In the laboratory, WSi2 (I4/mmm, tetragonal, MoSi2 type, 298 to 773 K) shows a linear thermal expansion coefficient of 7.79 10⁻⁶/K.